Reported measurements

compound, source, Vickers hardness [kgf/mm²]
"ZrN (Fm-3m, B1)", measured, 1600
"FeO(OH) (Pnma, goethite, 100 g load)", measured, 667